{"formula": "Tc2O7 (mean to terminal oxygen, for Tc-O)", "source": "lab-measured", "bond length [Å]": 1.7}
{"formula": "ZrW2O8 (P213, W2 site, terminal oxygen, for W-O, 298 K)", "source": "lab-measured", "bond length [Å]": 1.7}
{"formula": "SrFe2As2 (I4/mmm, ThCr2Si2 type, for Fe-Fe, 250 K)", "source": "lab-measured", "bond length [Å]": 2.8}
{"formula": "CrK(SO4)2(H2O)12 (water 2, H2, for O-H)", "source": "lab-measured", "bond length [Å]": 0.95}
{"formula": "Ba2S3 (I41md, tetragonal, for Ba-S)", "source": "lab-measured", "bond length [Å]": 3.1}
{"formula": "Na2PtH6 (for Pt-H)", "source": "lab-measured", "bond length [Å]": 1.6}
{"formula": "SrH2 (PbCl2 type, mean over 9 neighbours, for Sr-H)", "source": "lab-measured", "bond length [Å]": 2.6}
{"formula": "Re (P63/mmc, hcp, for Re-Re, 298 K)", "source": "lab-measured", "bond length [Å]": 2.7}
{"formula": "CuI (marshite, for Cu-I)", "source": "lab-measured", "bond length [Å]": 2.6}
{"formula": "NbOCl3 (P42/mnm, for Nb-O)", "source": "lab-measured", "bond length [Å]": 2}
{"formula": "KHSO4 (S-OH bond, to hydroxyl oxygen, for S-O)", "source": "lab-measured", "bond length [Å]": 1.6}
{"formula": "Re (hexagonal, to closest atom out of basal plane, for Re-Re)", "source": "lab-measured", "bond length [Å]": 2.7}
{"formula": "CaMgSiO4 (Pnma, olivine, mean of M(2) octahedron, for Ca-O)", "source": "lab-measured", "bond length [Å]": 2.4}
{"formula": "Al2O3 (R-3c, corundum, shorter of two Al-O distances, octahedral Al, for Al-O)", "source": "lab-measured", "bond length [Å]": 1.9}
{"formula": "Ca3Cr2Si3O12 (uvarovite, mean over octahedral site, for Cr-O)", "source": "lab-measured", "bond length [Å]": 2}
{"formula": "YVO4 (for Y-O)", "source": "lab-measured", "bond length [Å]": 2.3}
{"formula": "MnSn(OH)6 (Pn-3, for Mn-O)", "source": "lab-measured", "bond length [Å]": 2.2}
{"formula": "CuSmO2 (R-3m, delafossite, for Sm-O)", "source": "lab-measured", "bond length [Å]": 2.3}
{"formula": "Bi2Sr2CaCu2O8 (2212, Cu-O(1) bond, for Cu-O)", "source": "lab-measured", "bond length [Å]": 1.9}
{"formula": "MnSO4(H2O) (C2/c, monoclinic, kieserite type, Mn-O(1), sulfate oxygen, for Mn-O)", "source": "lab-measured", "bond length [Å]": 2.1}
{"formula": "Na2AuBi (orthorhombic Na2AuBi type, for Au-Bi)", "source": "lab-measured", "bond length [Å]": 2.8}
{"formula": "Ba1.14Mo8O16 (triclinic, Mo(2)-O(4), distorted clusters, for Mo-O)", "source": "lab-measured", "bond length [Å]": 2.1}
{"formula": "Lu3Ga5O12 (Ia-3d, garnet, octahedral site, for Ga-O)", "source": "lab-measured", "bond length [Å]": 2}
{"formula": "NbPSe (for Nb-P)", "source": "lab-measured", "bond length [Å]": 2.6}